| composition | formation enthalpy [kJ/mol], experimental |
|---|---|
| BaS (298 K) | -460 |
| InI (298 K) | -116.3 |